According to lab measurements, InP (F-43m, zincblende) has a melting point of 1070 °C.

According to lab measurements, VN has a melting point of 2320 °C.

According to lab measurements, DyB66 (cubic) has a melting point of 2150 °C.

According to lab measurements, NaClO4 has a melting point of 482 °C.

In the laboratory, TiRh3 (Pm-3m, Cu3Au type, incongruent, peritectic) shows a melting point of 1750 °C.

According to lab measurements, OsO4 has a melting point of 40.1 °C.

In the laboratory, LaSb shows a melting point of 1582 °C.

According to lab measurements, Eu2O3 has a melting point of 2291 °C.

In the laboratory, KF shows a melting point of 859.9 °C.

According to lab measurements, NH4AlCl4 has a melting point of 304 °C.

According to lab measurements, Rb (bcc) has a melting point of 38.5 °C.

According to lab measurements, Na2W2O7 has a melting point of 730 °C.

According to lab measurements, Cr23C6 (Fm-3m, D8_4) has a melting point of 1580 °C.

According to lab measurements, NaReO4 has a melting point of 414 °C.

According to lab measurements, Dy2O3 has a melting point of 2485 °C.

According to lab measurements, GeTe (β, cubic) has a melting point of 725 °C.